La2Sn2O7
Band gap: 4.5 eV

Zn2In2O5
Band gap: 2.9 eV